Laboratory data

Measurements on InAs yield a zone-centre LO phonon of 29 meV.